By experiment, one obtains for Pd (Fm-3m) a pressure derivative of the bulk modulus of 5.3.

Measurements on MgAl5.2O8.8 (spinel, adiabatic) yield a pressure derivative of the bulk modulus of 4.2.